[measured] (PbS)1.18(TiS2)2 (polycrystal): density = 4.69 g/cm³
[measured] KSbWO6 (Fd-3m, powder, pyrochlore-related, calculated from X-ray cell): density = 5.4886 g/cm³